{"formula": "ThCu3Mn4O12 (Im-3, distorted perovskite, NaMn7O12 type)", "source": "experimental", "magnetic order": "ferrimagnetic"}
{"formula": "MnFe2O4 (Fd-3m, spinel, about 20% inverse)", "source": "experimental", "magnetic order": "ferrimagnetic"}
{"formula": "GdMnO3", "source": "experimental", "magnetic order": "antiferromagnetic"}
{"formula": "CePtSi3 (I4mm, BaNiSn3 type)", "source": "experimental", "magnetic order": "antiferromagnetic"}
{"formula": "Ho3Al5O12 (garnet)", "source": "experimental", "magnetic order": "antiferromagnetic"}
{"formula": "TbMo6Se8", "source": "experimental", "magnetic order": "antiferromagnetic"}
{"formula": "Pu2O3 (β, hexagonal)", "source": "experimental", "magnetic order": "antiferromagnetic"}
{"formula": "Ce2Fe23B3 (I-43d)", "source": "experimental", "magnetic order": "ferromagnetic"}
{"formula": "LaCrO3 (orthorhombic perovskite)", "source": "experimental", "magnetic order": "antiferromagnetic"}
{"formula": "Tm (complex structure)", "source": "experimental", "magnetic order": "ferrimagnetic"}
{"formula": "Fe0.55Mg0.45Cl2 (some spins freeze into glassy state below 3 K)", "source": "experimental", "magnetic order": "antiferromagnetic"}
{"formula": "Co2MnSn (Heusler)", "source": "experimental", "magnetic order": "ferromagnetic"}